HfS2 | experimental | bulk modulus 31.9 GPa
Sb (rhombohedral) | experimental | bulk modulus 38.2 GPa
B (β) | experimental | bulk modulus 170 GPa
C (Fd-3m, diamond) | experimental | bulk modulus 446 GPa
Au (298 K) | experimental | bulk modulus 169.66 GPa
Ge3N4 (γ) | experimental | bulk modulus 296 GPa
UO2 (polycrystal, cubic, polycrystal average from single-crystal data, 293 K) | experimental | bulk modulus 212 GPa
Co (from single-crystal elastic constants) | experimental | bulk modulus 190.1 GPa
Al (isothermal, 298 K) | experimental | bulk modulus 75 GPa
Fe0.94O (wüstite, isothermal) | experimental | bulk modulus 153 GPa
Sn3N4 (Fd-3m, γ, spinel) | experimental | bulk modulus 149 GPa
Pb (fcc, adiabatic) | experimental | bulk modulus 43.4 GPa
NiSO4(H2O)6 (tetragonal, Reuss value from single-crystal elastic constants, 293 K) | experimental | bulk modulus 24.6 GPa
MgSiO3 (Pnma, perovskite, isothermal, K0' = 4, 298 K) | experimental | bulk modulus 254 GPa
Ne (solid) | experimental | bulk modulus 1.08 GPa
SrF2 (Fm-3m, fluorite, adiabatic, 298 K) | experimental | bulk modulus 71.37 GPa
Ta (polycrystal, annealed, commercial purity) | experimental | bulk modulus 196 GPa
SiC (F-43m, B3, derived from elastic constants) | experimental | bulk modulus 211 GPa
Al (Fm-3m, fcc) | experimental | bulk modulus 75.2 GPa
Ti (Im-3m, β (bcc), isothermal, 1273 K) | experimental | bulk modulus 90.9 GPa
C (graphite) | experimental | bulk modulus 35.8 GPa
Fe (adiabatic) | experimental | bulk modulus 172.7 GPa
KI (isothermal, 150 K) | experimental | bulk modulus 12.3 GPa
CaMoO4 (tetragonal, Hill average of single-crystal constants, adiabatic, 298 K) | experimental | bulk modulus 80.17 GPa
N2 (solid) | experimental | bulk modulus 1.9 GPa
Os (P63/mmc, polycrystal, hcp, isothermal, 298 K) | experimental | bulk modulus 406 GPa
Fe83B17 (amorphous) | experimental | bulk modulus 170 GPa
Ga (orthorhombic) | experimental | bulk modulus 56.1 GPa
In (I4/mmm, body-centered tetragonal, adiabatic) | experimental | bulk modulus 42.58 GPa
La (298 K) | experimental | bulk modulus 26.6 GPa
Tm (P63/mmc, hcp, 300 K) | experimental | bulk modulus 44.4 GPa
Ag3AsS3 (proustite, adiabatic, 298 K) | experimental | bulk modulus 36.8 GPa